Measured properties

| compound | unit cell, experimental |
|---|---|
| BaFe12O19 (M-type hexaferrite) | a = 5.889 Å, c = 23.18 Å |
| Rb (Im-3m, bcc, 100 K) | a = 5.63 Å |
| MgAl2O4 (Fd-3m, spinel, heat-treated at 1300 C, inversion 0.37) | a = 8.084 Å |
| CdTe (F-43m, zinc blende) | a = 6.46 Å |
| Gd3Fe5O11.4F0.6 (Ia-3d, garnet) | a = 12.441 Å |
| Ga4SnSe7 (monoclinic) | a = 7.577 Å, b = 6.666 Å, c = 13.023 Å |
| Fe2Al3(AlSi5O18) (Fe-indialite, beryl type, hexagonal) | a = 9.86 Å, c = 9.285 Å |
| Ce1.117Fe4B4 (Fe-B sublattice subcell of composite structure, 298 K) | c = 3.89 Å |
| NaFe3Al6B3Si6O27(OH)4 (schorl, tourmaline type) | a = 16.032 Å, c = 7.149 Å |
| Ba2Cs(PO3)5 | a = 8.444 Å, b = 7.509 Å, c = 13.976 Å |
| Ni0.2Zn1.8TiO4 (Fd-3m, spinel) | a = 8.454 Å |
| Co (cubic, 293 K) | a = 3.559 Å |
| NbS0.9 (NiAs type) | a = 3.33 Å |
| Bi4NbO8Cl | a = 5.493 Å, b = 5.496 Å, c = 28.75 Å |
| Sm3Ga5O12 (garnet, 298 K) | a = 12.438 Å |
| Pb2Cu2(SO4)(SeO3)(OH)4 (munakataite) | b = 5.675 Å |
| CuDy3GeS7 (hexagonal) | c = 5.76 Å |
| Li4SiO4 (α, 298 K) | a = 11.556 Å, b = 6.099 Å, c = 16.73 Å |
| PrFeAsO0.70 (P4/nmm, polycrystal, nominal oxygen content, actual deficiency likely smaller) | a = 3.977 Å, c = 8.587 Å |
| MgH2 (γ, α-PbO2 type, phase formed at 2 GPa) | a = 4.505 Å, b = 5.42 Å, c = 4.917 Å |
| Na2SO4 (thenardite) | a = 9.77 Å, b = 12.31 Å, c = 5.86 Å |
| TiO (γ, cubic) | a = 4.18 Å |
| Pr0.5Tb1.5PbSi2S8 (trigonal) | a = 8.887 Å, c = 26.253 Å |
| ZnO (P63mc, film, wurtzite, strained sprayed film on glass, 0.075 M precursor, 298 K) | c = 5.191 Å |
| Au0.47Mn0.53 (tetragonal, 47 at.% Au, 398 K) | c = 3.154 Å |
| LuSe (Fm-3m, NaCl type, 298 K) | a = 5.572 Å |
| MgZn2 (P63/mmc, MgZn2 type (C14)) | c = 8.5 Å |
| Mn3(P3O9)2(H2O)10 | a = 9.219 Å, b = 17.733 Å, c = 7.644 Å |
| AgBiO3 (R-3, powder, ilmenite-type, 296 K) | a = 5.641 Å, c = 16.118 Å |
| Pt2FeCu (tulameenite) | a = 3.891 Å, c = 3.577 Å |
| Cu3BiS3 (wittichenite) | a = 7.72 Å, b = 10.4 Å, c = 6.72 Å |
| Th2S3 (orthorhombic) | a = 10.99 Å, b = 10.85 Å, c = 3.96 Å |